In the laboratory, BiOBr (powder, indirect, Tauc plot, nanosheet powder, UV-vis diffuse reflectance, 298 K) shows an optical gap of 2.77 eV. According to lab measurements, Ga2O3 (β, E parallel to c, polarized optical absorption, along c, 298 K) has an optical gap of 4.54 eV. In the laboratory, SbSI (powder, indirect forbidden gap, powdered single crystals, diffuse reflectance) shows an optical gap of 1.79 eV. According to lab measurements, ZnBi2O6 (P42/mnm, trirutile, diffuse reflectance) has an optical gap of 1.7 eV. According to lab measurements, CeFe4P12 (Im-3, filled skutterudite, optical) has an optical gap of 0.23 eV. According to lab measurements, In2O3 (film, 3.2e+19 carriers per cm³, Sn-doped (ITO), direct, from alpha^2 plot, approximate, optical absorption) has an optical gap of 3.7 eV. In the laboratory, As2Te3 (amorphous, Tauc extrapolation, quadratic law, optical absorption, 298 K) shows an optical gap of 0.83 eV. In the laboratory, NiO (film, direct, annealed at 300 C in air, Tauc plot, 298 K) shows an optical gap of 3.85 eV. According to lab measurements, Si (amorphous, film, hydrogenated a-Si:H, undoped, Tauc extrapolation) has an optical gap of 1.9 eV. In the laboratory, ZnO (film, Ga-doped (2% Ga2O3 target), sputtered at room temperature, optical transmittance) shows an optical gap of 3.01 eV. In the laboratory, SiO2 (amorphous, approximate, extrapolated fundamental absorption edge, reflectance) shows an optical gap of 9.0 eV. In the laboratory, MgO (mostly optical gaps, may exceed electronic gap) shows an optical gap of 8.0 eV. According to lab measurements, AgGaGe5Se12 (150 K) has an optical gap of 2.37 eV. According to lab measurements, HfO2 (film, indirect, polycrystalline, mainly monoclinic with tetragonal and orthorhombic, ellipsometry, 300 K) has an optical gap of 5.26 eV. According to lab measurements, Si (amorphous, film, hydrogenated (a-Si:H), approximate) has an optical gap of 1.7 eV. In the laboratory, Bi2MoO6 (literature value) shows an optical gap of 2.9 eV. According to lab measurements, CsSnI2Br (Tauc plot) has an optical gap of 1.37 eV. According to lab measurements, TiO2 (powder, from absorption band edge at 374 nm, UV-vis diffuse reflectance) has an optical gap of 3.31 eV. In the laboratory, Bi2Te3 (R-3m, rhombohedral, optical absorption, 78 K) shows an optical gap of 0.16 eV. In the laboratory, CsAu (strong excitonic absorption threshold, weaker absorption at lower energies, optical absorption) shows an optical gap of 2.5 eV. In the laboratory, CuBi2O4 (P4/ncc, film, kusachiite, electrodeposited film, Tauc exponent 1/2, UV-Vis absorption, 298 K) shows an optical gap of 1.79 eV. According to lab measurements, SiC (P63mc, 6H, excitonic energy gap, optical absorption, 4 K) has an optical gap of 3.02 eV. In the laboratory, NiO (film, direct, approximate, DC sputtered on glass, UV-Vis absorbance) shows an optical gap of 3.6 eV. In the laboratory, CuInSe2 (film, rapid thermal processed at 700 C) shows an optical gap of 1.0 eV. In the laboratory, In2O3 (film, direct allowed, 74.3 nm thick, O2 pressure 7E-5 mbar, annealed at 300 C, Tauc plot) shows an optical gap of 3.63 eV. According to lab measurements, Si0.52Ge0.48 (amorphous, film, hydrogenated alloy (a-Si1-xGex:H), optical absorption) has an optical gap of 1.34 eV. In the laboratory, Ni0.5Zn0.5Fe2O4 (ceramic, direct, sintered at 900 C) shows an optical gap of 1.98 eV. In the laboratory, CdS (film, mixed cubic-hexagonal polytype, as-deposited, chemical bath deposition, optical transmission/reflectance) shows an optical gap of 2.42 eV. In the laboratory, CdTe (film, cubic, as-deposited, 10 ppm I in bath, optical absorption, 298 K) shows an optical gap of 1.49 eV. In the laboratory, Si (amorphous, film, hydrogenated a-Si:H, PECVD or HWCVD absorber, approximate) shows an optical gap of 1.8 eV. In the laboratory, Bi2O3 shows an optical gap of 2.8 eV. According to lab measurements, ZnSe (film, direct, sputtered film 351 nm thick, Tauc plot, 298 K) has an optical gap of 2.65 eV.